compound	density (experimental) [g/cm³]
K4MnCl6 (R-3c, K4CdCl6 type)	2.303
Cu1.83Mo3S4 (R-3, CoMo3S4 type, 298 K)	6.24
ZnCO3 (smithsonite)	4.2
CdEr2S4 (Fd-3m, spinel)	5.47
Mg2VO4 (Fd-3m, spinel)	3.66
UN (Fm-3m, NaCl type, theoretical density)	14.4
Na8Al6Si6O24Cl2 (sodalite, natural mineral)	2.3
Cu5.868Pd75.632Si18.5 (amorphous)	10.33
Pb3CuO2(OH)2Cl2 (P21/m, chloroxiphite, calculated from measured cell)	7.07
WC (α, hexagonal, 293 K)	15.7
H2S (solid at melting point, 187.6 K)	1.12
KClO3 (290 K)	2.34